Measured properties

According to lab measurements, SiC (ceramic, solid-state sintered, 98% SiC, <2% porosity) has a Young's modulus of 410 GPa.
According to lab measurements, Cu0.72Zn0.28 (polycrystal, α) has a Young's modulus of 100 GPa.
According to lab measurements, ZnSe (polycrystal, vapor deposited, 773 K) has a Young's modulus of 52 GPa.
In the laboratory, Be (hexagonal, 293 K) shows a Young's modulus of 307 GPa.
According to lab measurements, AlN (hexagonal, whisker) has a Young's modulus of 340 GPa.
According to lab measurements, Al2O3 (R-3c, sapphire, along 30 deg to c) has a Young's modulus of 379 GPa.
According to lab measurements, Ti (polycrystal, annealed) has a Young's modulus of 113 GPa.
In the laboratory, B4C (hexagonal) shows a Young's modulus of 385 GPa.